Experimental results

compound & method & Curie temperature [K] \\
\hline
UGe2 & experiment & 53 \\